Some typical values of the band gap are 1.9 eV for Ga1.04In0.96P2, 2.02 eV for cadmium diphosphide, 1.5 eV for zinc phosphide (Zn3P2), 6.8 eV for NH4H2PO4, 3.65 eV for BaSn(PO4)2 and 2.03 eV for GaP0.5As0.5.